Measured properties

- Cu3BiS3 (film, wittichenite, 2p3/2, sputter-cleaned surface, C 1s at 285.0 eV, for Cu): core-level binding energy (experimental) 932.23 eV